Experimental results

composition & method & activation energy of diffusion [kJ/mol] \\
\hline
Na (bcc, first term of two-exponential fit, for Na) & experiment & 35.7 \\
Pb (for Cd, 423 to 593 K) & experiment & 88.9 \\
Fe (γ, interstitial diffusion, for N) & experiment & 145 \\
Nb (for N, 623 to 1873 K) & experiment & 162 \\
Mg0.88Fe0.12SiO3 (orthopyroxene, Mg tracer self-diffusion, probably extrinsic, for Mg, along [100]) & experiment & 360 \\
Li (Im-3m, bcc, for Li, 343 to 443 K) & experiment & 56.5 \\
Co0.49Ni0.51 (polycrystal, paramagnetic region, for Co) & experiment & 252 \\
W (chemical diffusion, for N, 1273 to 2073 K) & experiment & 150.4 \\
Cu (for Cu, 1033 to 1333 K) & experiment & 211.4 \\
In (for In, in the basal plane, 317 to 417 K) & experiment & 78.3 \\
Ni3Al (for Ni) & experiment & 300 \\
InAs (for Sn, 900 to 1200 K) & experiment & 113 \\
Zn (P63/mmc, hcp, self-diffusion, for Zn, 513 to 691 K) & experiment & 91.6 \\
Pr7O12 (ι, for O, 1003 to 1073 K) & experiment & 34.374 \\
Co0.486Ga0.514 (polycrystal, for Ga) & experiment & 319.4 \\
CdS (for Au, 573 to 973 K) & experiment & 202.6 \\
Fe (γ, for Ni) & experiment & 279.1 \\
Fe (α, paramagnetic state, magnetic term alpha=0.079, for Ti, 948 to 1173 K) & experiment & 293 \\
Cr (Im-3m, bcc, for N) & experiment & 115 \\
Fe0.75V0.25 (α, chemical interdiffusion, for V, 1223 to 1523 K) & experiment & 221.1 \\
Au (for Cu, 973 to 1179 K) & experiment & 170 \\
Ni (Fm-3m, fcc, for Ni, 1173 to 1473 K) & experiment & 293 \\
Fe (γ, chemical interdiffusion, 0-0.83 at% Mo, for Mo, 1423 to 1538 K) & experiment & 247 \\
Ca0.15Zr0.85O1.85 (for O) & experiment & 138.3 \\
Na (bcc, for Na) & experiment & 43.9 \\
Fe (Im-3m, bcc, for N) & experiment & 76.8 \\
Cu (fcc, low-temperature part of curved Arrhenius plot, for Cu, 1010 to 1352 K) & experiment & 198.5 \\
Fe (for H) & experiment & 6.99 \\
Tl (α, for Tl, in the basal plane, 420 to 560 K) & experiment & 94.5 \\
W (Im-3m, bcc, for C) & experiment & 188 \\
MgO (for Fe, 1323 to 1993 K) & experiment & 174.2 \\
Sn (for Cd, along [001], 460 to 500 K) & experiment & 118 \\